Experimental results

composition, source, refractive index
"Na22K(SO4)9(CO3)2Cl (P63/m, at 589 nm, hanksite, along c)", lab-measured, 1.461
"Ca5(PO4)3Cl (at 589 nm, apatite, in the basal plane)", lab-measured, 1.666
"RbHSO4 (at 589 nm, orthorhombic)", lab-measured, 1.473
"TiO2 (I41/amd, at 687 nm, anatase, in the basal plane)", lab-measured, 2.5112
"Ca2(IO3)2CrO4 (P21/c, at 589 nm, dietzeite, least principal value)", lab-measured, 1.825
"PbAl2(CO3)2(OH)4(H2O) (Pnma, at 589 nm, dundasite, middle principal value)", lab-measured, 1.716
"C (at 410.2 nm, diamond)", lab-measured, 2.4592
Bi12GeO20 (at 633 nm), lab-measured, 2.6
"Al4(PO4)3(OH)3(H2O)9 (at 589 nm, vantasselite, greatest principal value)", lab-measured, 1.579
"(NH4)Fe3(SO4)2(OH)6 (R-3m, at 589 nm, ammoniojarosite, in the basal plane)", lab-measured, 1.8
"CaF2 (Fm-3m, at 248 nm, fluorite)", lab-measured, 1.4679
"Fe2O3 (at 589 nm, haematite, least principal value)", lab-measured, 2.94
"Dy2O3 (at 589 nm, B-type)", lab-measured, 2.035
"Au (film, at 1000 nm, vacuum-deposited thin film)", lab-measured, 0.179
"GeSe4 (amorphous, at 1550 nm)", lab-measured, 2.48
"SiO2 (quartz, at 3 GHz, along c, 295 K)", lab-measured, 2.153
GaAs (at 10000 nm), lab-measured, 3.28
"Rb4Th(NCS)8 (at 589 nm, least principal value)", lab-measured, 1.67
"Na2HAsO4(H2O)12 (at 589 nm, least principal value)", lab-measured, 1.4453
"Sc2Si2O7 (at 589 nm, least principal value)", lab-measured, 1.754
Sr1.1Al2.2Si1.8O8 (ceramic), lab-measured, 1.59
ZnAl2O4 (cubic), lab-measured, 1.78
"TiO2 (Pbca, at 436 nm, brookite, least principal value, 298 K)", lab-measured, 2.7695
"KBr (film, infrared)", lab-measured, 1.52